compound & method & refractive index \\
\hline
GaAs & experiment & 3.3 \\
(NH4Cl)2FeCl3(H2O) (at 589 nm, orthorhombic) & experiment & 1.8 \\
ZnTe (film, at 400 nm) & experiment & 3.5 \\
Ca8(B6O11)3Cl4(H2O)4 (at 589 nm, hilgardite, least principal value) & experiment & 1.6 \\
Mg2B2O5 (at 589 nm, suanite, greatest principal value) & experiment & 1.7 \\
CsI (at 2000 nm, 80 K) & experiment & 1.8 \\
Ba2NaNb5O15 (Cmm2, at 1064.2 nm, orthorhombic tungsten bronze, greatest principal value, 303 K) & experiment & 2.3 \\
SiO2 (amorphous, at 3800 nm, fused silica) & experiment & 1.4 \\
KCl (Fm-3m, at 656.3 nm, sylvite, Fraunhofer C line, 293 K) & experiment & 1.5 \\
SiO2 (at 633 nm, quartz, zero field) & experiment & 1.5 \\
Si (amorphous) & experiment & 4.2 \\
Al2O3 (at 630 nm, trigonal) & experiment & 1.8 \\
ZnAl2O4 (ceramic) & experiment & 1.8 \\
MnWO4 (P2/c, at 589 nm, huebnerite, middle principal value) & experiment & 2.2 \\
Mg0.82Fe1.18SiO4 (Pnma, at 589 nm, olivine, natural mineral, minor Mn and Ca, greatest principal value) & experiment & 1.8 \\
CaF2 (Fm-3m, at 589.25 nm, fluorite, synthetic crystal) & experiment & 1.4 \\